compound, source, thermal conductivity [W/(m K)]
"TiC (ceramic, 298 K)", measured, 21
"Al2O3 (ceramic, from 97% Al2O3 powder, 298 K)", measured, 30
"ZrB2 (ceramic, hot-pressed, bulk density 5.80 g/cm3, 298 K)", measured, 64.4
"Al2O3 (ceramic, cofired substrate with SiO2-MgO-CaO additive)", measured, 18
Ag (173 K), measured, 435.4
BeO (298 K), measured, 280
"Mg (smoothed by polynomial fit, 900 K)", measured, 144.91
"Be (polycrystal, I-70A grade, slight BeO content)", measured, 194